Laboratory data

- Ce3Sn7 (Ce3Sn7 type): Néel temperature (measured) 5.07 K
- K2ReCl6: Néel temperature (measured) 12 K
- ErBa2Cu3O7 (Er sublattice ordering, approximate): Néel temperature (measured) 0.6 K
- CaMnBi2 (P4/nmm, ZrCuSi2 type): Néel temperature (measured) 250 K
- CeRuSiH (polycrystal, upper of two transitions, second at 3.1 K): Néel temperature (measured) 7.5 K
- Ho (upper transition, ferromagnetic at lower temperature): Néel temperature (measured) 131 K
- U0.8Th0.2Sb2: Néel temperature (measured) 168 K
- FeTe: Néel temperature (measured) 70 K
- SmZn2: Néel temperature (measured) 45 K
- Tb (helical antiferromagnetic to paramagnetic): Néel temperature (measured) 229 K
- UCu5: Néel temperature (measured) 15.2 K
- YbFeO3 (Pnma, orthorhombically distorted perovskite, approximate; Fe sublattice ordering, slightly canted): Néel temperature (measured) 630 K
- MnTe2 (Pa-3, cubic): Néel temperature (measured) 84 K
- Cr2O3 (R-3c, corundum): Néel temperature (measured) 306.99 K
- DyBa2Cu3O6.54 (powder, Dy ordering): Néel temperature (measured) 0.87 K
- ZnCr2Se4 (helical antiferromagnet): Néel temperature (measured) 21 K